Experimental results

MnS (at 470 nm, alabandite) by measurement -> reflectance 24 %
Pd4Sb3 (at 470 nm, ungavaite, R2, in air) by measurement -> reflectance 50 %